Measured properties

Researchers measured NaF (Fm-3m, rock-salt) and found that its formation enthalpy is -136 kcal/mol.
When BeF2 (amorphous, glassy, 298 K) is measured, the formation enthalpy is -244.3 kcal/mol.
When NH4I (298 K) is measured, the formation enthalpy is -48.04 kcal/mol.
Researchers measured As (γ, yellow, relative to α gray As, 298 K) and found that its formation enthalpy is 3.53 kcal/mol.